Experimental results

composition	thermal conductivity (experimental) [W/(m K)]
Ga2O3 (β, along [-201])	13
CaO (ceramic, 673 K)	9.2
HfN (cubic)	22
Cu (polycrystal, pure, soft drawn, 223 K)	395
GdVO4 (1% Nd-doped, along c)	12
TiC (cubic face-centered)	29
Al (373 K)	239
GaAs (cubic, 300 K)	54
LiYF4 (along a, 101 K)	24
SiC (beta, 123 K)	179
Si3N4 (ceramic, pressureless sintered)	15
Rh (600 K)	136
BeO (ceramic, refractory beryllia, 373.2 K)	213
LiH (500 K)	6.8
Ta	55
Nb4AlC3 (ceramic, hot pressed, 298 K)	14
Ta (polycrystal, 99.96% purity, 373 K)	54
Bi (along c, 80 K)	15
Pt0.779Rh0.221 (373 K)	37
Pt (1800 K)	90
Al (99% pure, 573 K)	222
C (polycrystal, graphite, 373 K)	178
Sb (293 K)	25
C (diamond, typical value)	2000